Experimental results

Researchers measured ZnS (at 3000 nm) and found that its refractive index is 2.26.